Values from experiment

composition & method & heat capacity [J/(mol K)] \\
\hline
In (from polynomial fit to data, 298.15 K) & experiment & 26.555 \\
FeCO3 (siderite, 273 K) & experiment & 79 \\
GaAs (F-43m, zincblende, 298 K) & experiment & 47.8 \\
Al (polycrystal, 99.8% commercial purity) & experiment & 24.2 \\
Rb (293 K) & experiment & 30.3 \\
NaCN (298 K) & experiment & 69 \\
Ru (hcp, 293 K) & experiment & 23.3 \\
Mg2Si (290 to 373 K) & experiment & 70.29 \\
PbS (galena, 298.15 K) & experiment & 49.25 \\
TaB2 (298.15 K) & experiment & 48.12 \\
Pb2O3 (298.15 K) & experiment & 107.7 \\
ZrO2 (ceramic, tetragonal, 298 K) & experiment & 51.6 \\
TiO2 (298 K) & experiment & 56.4 \\
Tm2O3 & experiment & 116.73 \\
LiI(H2O)3 & experiment & 181 \\
CaSO4(H2O)0.5 (β, 298 K) & experiment & 124.1 \\
Li (Im-3m, bcc) & experiment & 24.85 \\
C (graphite, constant pressure, 298 K) & experiment & 8.54 \\
NaI (298 K) & experiment & 52.09 \\
Sb2Se3 (Pnma, 298 K) & experiment & 127 \\
Ag (rounded mean value near room temperature, 298 K) & experiment & 27 \\
Ag (typical value, moderate temperatures) & experiment & 27 \\
CuCN (298 K) & experiment & 61.04 \\
C (diamond, given as Cv, 300 K) & experiment & 6.1 \\
Gd (298.15 K) & experiment & 36.4 \\
PbO2 (298 K) & experiment & 64.4 \\
S (mean over 0 to 100 C, 273 to 373 K) & experiment & 24.1 \\
Rh2O (298.15 K) & experiment & 73.2 \\
ZrSiO4 (298.15 K) & experiment & 98.6 \\
AlN (98.92% AlN, 1.08% Al2O3, 298.15 K) & experiment & 30.08 \\
PtS2 (P-3m1, 298 K) & experiment & 66.9 \\
In (298 K) & experiment & 26.8 \\